Researchers measured CoF2 (rutile, to distorted fluorite, cubic; approximate, 298 K) and found that its transition pressure is 65 kbar.